Measured properties

As measured, NaCl (fcc, 298 K) is found to have a heat capacity of 50.5 J/(mol K).
As measured, Al2Si2O7(H2O)2 (kaolinite, 298 K) is found to have a heat capacity of 246.14 J/(mol K).
As measured, Ag is found to have a heat capacity of 25.9 J/(mol K).
As measured, CuI (F-43m, zincblende, 300 K) is found to have a heat capacity of 54.24 J/(mol K).
As measured, NaCl (Fm-3m, halite, 293 K) is found to have a heat capacity of 53.8 J/(mol K).
SrCO3 (strontianite, 291 K) was studied experimentally, and its heat capacity equals 81 J/(mol K).
In (mean over range, 273 to 373 K) was studied experimentally, and its heat capacity equals 27.6 J/(mol K).
As measured, BeSO4(H2O)4 (298 K) is found to have a heat capacity of 217 J/(mol K).